Measured properties

[lab-measured] Ag0.874In0.126 (for Ag, 773 to 1173 K): diffusion prefactor D0 = 0.12 cm²/s
[lab-measured] ZnO (oxygen pressure 26.5-30 kPa, for O, 1423 to 1673 K): diffusion prefactor D0 = 0.105 cm²/s
[lab-measured] AgI (polycrystal, α, pressed pellets, for I): diffusion prefactor D0 = 0.000441 cm²/s
[lab-measured] GaAs (effective, n-type Si-doped, deuterium plasma exposure, for H): diffusion prefactor D0 = 115 cm²/s
[lab-measured] Bi2Se3 (for Sn): diffusion prefactor D0 = 0.0004 cm²/s
[lab-measured] Fe0.396Ni0.604 (γ, 0-0.1 wt% C, for C, 1123 to 1373 K): diffusion prefactor D0 = 0.296 cm²/s
[lab-measured] Hf (chemical diffusion, for O, 773 to 1323 K): diffusion prefactor D0 = 0.66 cm²/s
[lab-measured] Ag (for H, 947 to 1123 K): diffusion prefactor D0 = 0.00855 cm²/s
[lab-measured] CaO (for Ca, 1738 to 2033 K): diffusion prefactor D0 = 0.000112 cm²/s
[lab-measured] NiO (for Ni, 1273 to 1673 K): diffusion prefactor D0 = 0.00039 cm²/s
[lab-measured] Ta (Im-3m, bcc, low-temperature term of two-exponential fit, for Ta): diffusion prefactor D0 = 0.0013 cm²/s
[lab-measured] CuAl (film, η2, from interdiffusion in Cu-Al thin-film double layers, for Cu, 433 to 523 K): diffusion prefactor D0 = 0.01 cm²/s
[lab-measured] Hf (α, contains 2.1% Zr, for Hf, in the basal plane, 1493 to 1883 K): diffusion prefactor D0 = 0.28 cm²/s
[lab-measured] Al0.506Zn0.494 (for Zn, 633 to 713 K): diffusion prefactor D0 = 0.048 cm²/s
[lab-measured] GaAs (5 s anneals, for Si, 873 to 1273 K): diffusion prefactor D0 = 0.0004 cm²/s
[lab-measured] Ag0.864Cd0.136 (for Ag, 831 to 1123 K): diffusion prefactor D0 = 0.234 cm²/s